Laboratory data

CrN (film, fcc, reactively magnetron sputtered film) | measured | nanoindentation hardness 21 GPa
SiC (P63mc, 6H) | measured | nanoindentation hardness 45.8 GPa
Si ((100) face, uncoated silicon, shallow nanoindentation) | measured | nanoindentation hardness 13.2 GPa
ZrC (ceramic, 98% dense, spark plasma sintered, some residual carbon) | measured | nanoindentation hardness 25.2 GPa
Bi2Te3 (film, 200 nm nanocrystalline PLD film, grown at 2.0e-5 Torr He, grain size 11 nm) | measured | nanoindentation hardness 2.92 GPa
SiC (amorphous, film, 0.5 um PLD film on Inconel) | measured | nanoindentation hardness 8.65 GPa
HgSe (film, (211) face) | measured | nanoindentation hardness 0.56 GPa
B0.01C0.40H0.59 (amorphous, film, plasma-deposited a-B:C:H on silicon) | measured | nanoindentation hardness 0.69 GPa
CrN (Fm-3m, film, B1 NaCl structure, dc magnetron sputtered, poorly crystalline) | measured | nanoindentation hardness 18.8 GPa
Si (average of literature values) | measured | nanoindentation hardness 12 GPa
Bi2Te3 (film, PLD film grown at 2.0e-3 Torr He, 20 nm grains) | measured | nanoindentation hardness 4.02 GPa
SiO2 (amorphous, fused silica) | measured | nanoindentation hardness 9.7 GPa
Si (polycrystal, lapped polysilicon, at 100 uN load) | measured | nanoindentation hardness 12.5 GPa
W0.99Re0.01 (polycrystal, unimplanted, 200-300 nm depth) | measured | nanoindentation hardness 5.95 GPa
Ni (film, nanocrystalline coating on Al foam, 2 mN load, mean of four positions, line at 45 or 60 deg to interface) | measured | nanoindentation hardness 4.1 GPa
Al (film, evaporated, 1 um film on Si, 298 K) | measured | nanoindentation hardness 0.83 GPa